Experimental results

compound & method & ordered moment [μB] \\
\hline
Fe3Si (Fm-3m, D0_3 (AlFe3 type), C site, for Fe, 0 K) & experiment & 2.2 \\
Nd2Fe11.96Si2.04B (P42/mnm, 4g site, for Nd, 8 K) & experiment & 2.7 \\
Fe0.5Co0.5 (Pm-3m, B2, ordered alloy, approximate value, for Fe) & experiment & 3 \\
Pr2Fe14B (4c site, for Fe, 77 K) & experiment & 1.7 \\
GdBa2Cu3O6.5 (for Gd, along c, 0 K) & experiment & 6.9 \\
UC0.12N0.88 (Fm-3m, NaCl type, for U) & experiment & 0.35 \\
Fe3Al (Fm-3m, DO3, Fe_II site, spin moment, corrected to perfect atomic order, for Fe, 300 K) & experiment & 2.18 \\
UOSe (P4/nmm, PbFCl type, for U, along c, 4.2 K) & experiment & 2.21 \\
UAs (Fm-3m, rock-salt, for U) & experiment & 1.93 \\
MnN (powder, θ, tetragonally distorted rocksalt, for Mn, 298 K) & experiment & 3.3 \\
ErPd2Si2 (for Er) & experiment & 8.8 \\
Y2Fe14B (P42/mnm, 16k1 site, for Fe, 4.2 K) & experiment & 2.4 \\
MnSeO4 (Pnma, β, ZnSO4 type, for Mn, 5 K) & experiment & 4.95 \\
MnFe2O4 (Fd-3m, powder, spinel, mean over tetrahedral A site, about 81% Mn, rest Fe, for Mn, 4.2 K) & experiment & 4.6 \\
NiS (hexagonal, for Ni) & experiment & 1.7 \\
Lu2Fe14B (P42/mnm, 8j2 site, for Fe, 77 K) & experiment & 2.9 \\
Fe3Al (Fm-3m, D03, B site, for Fe, 298 K) & experiment & 2.14 \\
FeAs (Pnma, MnP type, double helix magnetic order, for Fe) & experiment & 0.5 \\
NiS (P63/mmc, B8 (NiAs type), at 0 K, for Ni) & experiment & 1.5 \\
DyTiO3 (powder, size; antiparallel to Dy ferromagnetic component, for Ti) & experiment & 0.9 \\
ErPt2Si2 (CuBe2Ge2 type, for Er) & experiment & 8.25 \\
Nd2Co9.8Fe4.2B (f site, for Nd, 293 K) & experiment & 0.9 \\
PbCrO3 (Pm-3m, for Cr, 4.2 K) & experiment & 1.9 \\
URu2Si2 (approximate; tiny moment in hidden-order phase, possibly not intrinsic, for U) & experiment & 0.03 \\
Nd (P63/mmc, double hcp, modulation amplitude, hexagonal sites, for Nd) & experiment & 2.3 \\
UPd2Al3 (saturated ordered moment, for U) & experiment & 0.85 \\
KCoF3 (perovskite, for Co) & experiment & 3.3 \\
Fe3Al (ordered bcc, Fe site with four Fe and four Al neighbours, for Fe) & experiment & 1.46 \\
ThMn2Si2 (approximate, common to the compound series, for Mn, 80 K) & experiment & 1.8 \\
DyBa2Cu4O8 (powder, for Dy, along c, 0.05 K) & experiment & 5.3 \\
HoCu2Ge2 (for Ho) & experiment & 6.5 \\
Mn3ZnN (second of two Mn sublattices, for Mn, 4.2 K) & experiment & 1.03 \\